Values from experiment

Mn1.9Cr0.1Sb (ferrimagnetic at 50 C, 298 K) by measurement -> magnetic order antiferromagnetic
Ba2Cu2Fe28O46 (X-type hexaferrite) by measurement -> magnetic order ferrimagnetic
CuCrO2 (R-3m, delafossite, 120° spin order, triangular lattice) by measurement -> magnetic order antiferromagnetic
MgFe2O4 (Fd-3m, spinel, partially inverted, 10% of Mg on A sites) by measurement -> magnetic order ferrimagnetic
FeMn (γ, itinerant antiferromagnet) by measurement -> magnetic order antiferromagnetic
NiF2 (P42/mnm, rutile, two-sublattice, corner and centre spins antiparallel) by measurement -> magnetic order antiferromagnetic
CrBr3 (rhombohedral) by measurement -> magnetic order ferromagnetic
CeAl2 (Fd-3m, MgCu2 type) by measurement -> magnetic order antiferromagnetic
Co21Ge2B6 (Fm-3m, Cr23C6 type) by measurement -> magnetic order ferromagnetic
LiCrS2 (P-3m1, filled CdI2 type, 4.2 K) by measurement -> magnetic order antiferromagnetic
NdMnO3 (orthorhombic) by measurement -> magnetic order antiferromagnetic
Fe0.40Mn0.55Al0.05 (Fm-3m, powder, fcc, disordered alloy) by measurement -> magnetic order antiferromagnetic